Task: give the experimental result for CdSe.
Answer: cohesive energy 484 kJ/mol

Q: What cohesive energy has been measured for SiC?
A: 1230 kJ/mol.

Q: What cohesive energy has been measured for Ge (atomization enthalpy at 298 K, not 0 K, 298 K)?
A: 372 kJ/mol.

Q: What cohesive energy has been measured for Se (atomisation enthalpy at 298 K, 298 K)?
A: 227 kJ/mol.

Task: give the experimental result for Mg (P63/mmc, A3 (hcp), enthalpy of sublimation at 298 K, 298 K).
Answer: cohesive energy 146 kJ/mol

Q: What cohesive energy has been measured for Tm (sublimation enthalpy at 25 C, 298 K)?
A: 232 kJ/mol.

Task: give the experimental result for Mg (enthalpy of atomization from standard state, 298 K).
Answer: cohesive energy 146 kJ/mol

Q: What cohesive energy has been measured for Ir (enthalpy of atomization at room temperature, 298 K)?
A: 671 kJ/mol.